Values from experiment

compound, source, defect level below the conduction band [eV]
"Si (donor, for Fe)", experimental, 0.7
"Ge (double acceptor, A2- state, for Co)", experimental, 0.3
"C (Fd-3m, diamond, donor, substitutional, approximate, for N)", experimental, 1.7
Si (for divacancy), experimental, 0.43
"C (Fd-3m, diamond, donor, isolated, for P)", experimental, 0.62
"Ge (second acceptor level (2-/-) of E centre, free energy of ionisation, for As-vacancy pair, 220 K)", experimental, 0.19
"SnO2 (P42/mnm, rutile, donor, for Cl)", experimental, 0.12
"GaP (donor, for Te)", experimental, 0.089
"Si (As-implanted tail profile, annealed 1080 °C 10 s, for As-related defect)", experimental, 0.32
"Si (Fd-3m, diamond, donor, for Sb)", experimental, 0.043
"Si (electron-irradiated, for vacancy)", experimental, 0.09
"GaN (P63mc, wurtzite, donor, N site, for O)", experimental, 0.03
"Si (charge state 2-, for vacancy)", experimental, 0.09
"SiC (P63mc, film, 4H, EH7 centre, +2 state, n-type epilayer, for C vacancy)", experimental, 1.537
"Si (lowest acceptor state, for Au)", experimental, 0.54
"Si (substitutional double donor, second ionization (+/2+), for Se)", experimental, 0.59
"Si (donor, implanted at 625 C, possibly interstitial N, for N)", experimental, 0.142
"GaAs (F-43m, zincblende, donor, for Se)", experimental, 0.0059
"Si (shallow donor, ground state, for Sb)", experimental, 0.043
"GaAs (shallow donor, for Sn)", experimental, 0.006
"GaAs (V3+/V2+ transition, V on Ga site, for V)", experimental, 0.15
"Si ((111) face, acceptor, 0/- transition, interface defect with oxide, for Si dangling bond at Si/SiO2 interface (Pb centre))", experimental, 0.25
Si (for substitutional carbon-interstitial carbon pair (CsCi)), experimental, 0.169
"Si (double donor, first donor level, substitutional site, for S)", experimental, 0.3
"SiC (R3m, 15R, donor, for N)", experimental, 0.064
"Si (1 MeV electron irradiated, for divacancy)", experimental, 0.23
"Si (film, approximate, As-doped oxygen-rich silicon on sapphire, for SiO4+ complex)", experimental, 0.1
"Si (acceptor, -/0, for VOH (vacancy-oxygen-hydrogen))", experimental, 0.31
Si (for phosphorus-vacancy pair (PV)), experimental, 0.44
"CdS (donor, S site, for Cl)", experimental, 0.03
"ZnS (F-43m, cubic, for S vacancy)", experimental, 0.17
"Si (shallow donor, substitutional, N-doped float-zone crystal, for P)", experimental, 0.045